- Ni0.9Zn0.1Mn0.02Fe1.9O4 (ceramic): Curie temperature (experimental) 525 °C
- Fe0.945V0.055 (α, 5 wt% V): Curie temperature (experimental) 815 °C
- Fe0.69Pd0.31 (cubic): Curie temperature (experimental) 340 °C
- YCo5 (hexagonal): Curie temperature (experimental) 648 °C
- Ni50.7Mn27.8Ga21.6: Curie temperature (experimental) 98 °C
- MnSb (P63/mmc, film, NiAs type, sputtered film after isothermal oven annealing): Curie temperature (experimental) 220 °C
- Fe0.94Ge0.06 (α solid solution, heat treated at 1000 C): Curie temperature (experimental) 740 °C
- Fe0.97As0.03 (α): Curie temperature (experimental) 768 °C
- Gd (hcp): Curie temperature (experimental) 20 °C
- Ni0.678Cu0.322: Curie temperature (experimental) 0 °C
- Fe0.959Pt0.041: Curie temperature (experimental) 770 °C
- Li0.38Zn0.2Ni0.04Fe2.38O4 (ceramic, spinel): Curie temperature (experimental) 551 °C
- NiFe2O4 (spinel): Curie temperature (experimental) 595 °C
- Pr2(Fe0.8Co0.2)14B (polycrystal, nanocrystalline ribbon): Curie temperature (experimental) 485 °C
- Fe (bcc): Curie temperature (experimental) 780 °C
- Fe0.512Ni0.488 (50 wt% Ni): Curie temperature (experimental) 500 °C
- BaFe12O19 (ceramic, hexagonal, anisotropic technical magnet grade, may contain additives): Curie temperature (experimental) 450 °C
- Fe0.492Co0.486V0.022: Curie temperature (experimental) 980 °C
- Fe0.512Ni0.488 (50 wt% Ni, annealed): Curie temperature (experimental) 500 °C
- FePt (P4/mmm, L1_0, approximate): Curie temperature (experimental) 480 °C
- Fe80P13C7 (amorphous, rapidly quenched, on heating): Curie temperature (experimental) 340 °C
- Fe2O3 (γ (maghemite), by extrapolation, transforms near 400 C): Curie temperature (experimental) 600 °C
- Cu0.112Ni0.888 (polycrystal, fcc, annealed and slowly cooled): Curie temperature (experimental) 237 °C
- MnFe2O4 (jacobsite): Curie temperature (experimental) 300 °C